Laboratory data

formula	size of the valence band offset (experimental) [eV]
GaAs ((111) face, GaAs 2x2 starting surface, with Ge)	0.5
ZnO (polycrystal, with Ge, Ge's edge is higher, 298 K)	2.7
CdTe (CdTe(111) film on MoTe2(0001), with MoTe2, MoTe2's edge is higher)	0.03
In0.49Ga0.51P (disordered InGaP, lattice-matched, with GaAs, GaAs's edge is higher)	0.24
HfO2 (film, ALD film, with GaN, GaN's edge is higher)	0.5
Ge (inferred from common Al2O3 conduction band reference, not a direct heterojunction, with Si, Ge's edge is higher)	0.4
CdTe (with Si, Si's edge is higher)	0.75
GaAs ((110) face, with Ge)	0.56